Experimental results

formula, source, static permittivity
"CaSnO3 (ceramic, perovskite)", measured, 16
"Ca2PrNbO6 (ceramic, at microwave frequency)", measured, 24
"Li2B4O7 (free (constant stress), along c, 298 K)", measured, 10
"KAl3Si3O10(OH)2 (mica, at 60 Hz and 1 kHz, 293 K)", measured, 6.9
"In0.53Ga0.47As (F-43m, zincblende, 300 K)", measured, 14
SiC (300 K), measured, 9.6
"SiO2 (quartz, at 17 GHz, along c, 295 K)", measured, 4.6
"Sr4AlNbO8 (ceramic, microwave frequency)", measured, 22
"ZrO2 (film, 5 to 10 nm film, interface layer contribution subtracted)", measured, 15
InSb, measured, 17
"Ba3Nd3Ti5Ta5O30 (ceramic, tungsten bronze, at 1 MHz, sintered ceramic, 298 K)", measured, 110
"KAl2(AlSi3O10)(OH)2 (muscovite, ruby mica, at 10 MHz to 3 GHz, 298 K)", measured, 5.4
"BaNd2Ti5O14 (ceramic, microwave, about 4 GHz)", measured, 83
"Nd2BaZn0.45Cu0.55O5 (ceramic, microwave frequency)", measured, 19
"BeO (hexagonal, at 1 MHz)", measured, 7.7
"Ca0.7La0.3Ti0.7Ga0.3O3 (ceramic, at microwave frequency)", measured, 49
"Ca0.6Li0.14Nd0.18La0.04TiO3 (ceramic, microwave frequency)", measured, 142
"KH2PO4 (clamped (constant strain), in the basal plane, 298 K)", measured, 44
"NaF (Fm-3m, NaCl structure, 75 K)", measured, 4.8
"InSb (F-43m, zincblende, 4 K)", measured, 18
"LiNbO3 (R3c, constant stress, congruent composition, along c)", measured, 28
"Bi0.43Pb0.57Sc0.43Ti0.57O3 (poled, free (constant stress), along [001])", measured, 3000
"LiNbO3 (R3c, clamped, near-stoichiometric, along a)", measured, 42
"PbTiO3 (film, MOD film on platinum-coated silicon, 298 K)", measured, 100